Measured properties

Sc2O3 (film, at 633 nm) by measurement -> refractive index 1.988